Measured properties

## ZnS (film, evaporated film about 1 um thick)
Measured results
breakdown field: 1.7 MV/cm